## SnO2 (tetragonal)
Lab-measured results
band gap: 3.7 eV

## KInSi1.32Sn0.68Se6 (monoclinic)
Lab-measured results
band gap: 1.85 eV

## Au3.69Ba4Ge2Te9 (orthorhombic)
Lab-measured results
band gap: 0.19 eV

## SiC (β (cubic))
Lab-measured results
band gap: 2.3 eV

## SnO2 (direct, 298 K)
Lab-measured results
band gap: 3.7 eV

## GaAs (rounded to two digits, 298 K)
Lab-measured results
band gap: 1.4 eV

## GaN (film, direct, from band-edge PL peak, photoluminescence, 298 K)
Lab-measured results
band gap: 3.4 eV

## InP (F-43m, zincblende, direct, 4 K)
Lab-measured results
band gap: 1.42 eV

## PbS (galena, p-type)
Lab-measured results
band gap: 0.38 eV

## CdGeAs2 (I-42d, chalcopyrite, 298 K)
Lab-measured results
band gap: 0.53 eV

## Al4C3 (approximate value)
Lab-measured results
band gap: 3.0 eV

## HfO2
Lab-measured results
band gap: 5.9 eV

## AlSb (cubic, indirect, 300 K)
Lab-measured results
band gap: 1.63 eV

## ZnO (P63mc, wurtzite, 2 K)
Lab-measured results
band gap: 3.44 eV

## Kr (solid, exciton absorption series limit, 4.2 K)
Lab-measured results
band gap: 11.62 eV

## PtAs2 (thermal gap)
Lab-measured results
band gap: 0.8 eV

## SiC (F-43m, 3C, approximate)
Lab-measured results
band gap: 2.3 eV

## ZnS (P63mc, wurtzite, direct, 300 K)
Lab-measured results
band gap: 3.74 eV

## Zn2In2S5 (R3m, IIIa, direct, E perpendicular to c, reflection, in the basal plane, 300 K)
Lab-measured results
band gap: 2.5 eV

## Al2S3 (P63mc, wurtzite, 298 K)
Lab-measured results
band gap: 4.1 eV

## NaGaGe3Se8 (monoclinic)
Lab-measured results
band gap: 2.35 eV

## Pr2O3
Lab-measured results
band gap: 3.9 eV

## CdSe (300 K)
Lab-measured results
band gap: 1.7 eV

## HfO2 (film)
Lab-measured results
band gap: 6.5 eV